Experiment gives MgCl2(H2O)6 a thermal conductivity of 0.7 W/(m K).